Values from experiment

K0.49125Na0.49125Bi0.0175Nb0.9825Sc0.0175O3 (ceramic) | experimental | piezoelectric coefficient d33 253 pC/N
Ba0.9Ca0.1Ti0.85Zr0.15O3 (ceramic) | experimental | piezoelectric coefficient d33 423 pC/N